Laboratory data

| composition | ferroelectric Curie temperature [K], measured |
|---|---|
| KH2AsO4 | 96.3 |
| Ba0.55Sr0.45TiO3 | 254 |
| K5.7Li4.07Nb10.23O30 (P4bm, tetragonal tungsten bronze type) | 613 |
| BaTiO3 (film, 2.4 nm thick, -2.2% strained on SrTiO3 substrate) | 370 |
| (NH4)2SO4 (orthorhombic) | 223 |
| NaNH4SeO4(H2O)2 (second-order transition) | 180 |
| NaNO2 | 436 |
| GeTe (approximate; trigonal to cubic NaCl structure) | 670 |
| PbSc0.5Ta0.5O3 (B-site order degree S = 0.85) | 297 |
| BaTiO3 (perovskite) | 395 |
| K0.95Li0.05Ta0.56Nb0.44O3 (cooling run) | 325 |
| KIO3 | 485 |
| Ba0.9Sr0.1Ti2O5 (polycrystal) | 703 |
| KH2AsO4 (KH2PO4 type) | 97 |
| LiTaO3 (stoichiometric composition) | 963 |
| Zn0.9Li0.1O (ceramic, wurtzite) | 330 |
| Li(Fe0.5Ta0.5)O2F (pseudo-ilmenite) | 833 |
| K3Li2Nb5O15 (K2O:Li2O:Nb2O5 = 31:26:43 mol%) | 813 |
| NH4HSO4 (upper of two listed transitions, other at 154 K) | 270 |
| BaTiO3 (cubic to tetragonal transition) | 380 |
| PbZr0.78Ti0.22O3 (approximate, at tricritical composition) | 610 |
| Pb4LiFeW2O12 (ceramic) | 203 |
| TbMnO3 (perovskite, onset of spiral magnetic order) | 27 |
| LiTaO3 (extrapolated onset) | 903.7 |